Experimental results

Measurements on AgGaTe2 (I-42d, chalcopyrite) yield a thermal conductivity of 1.85 W/(m K).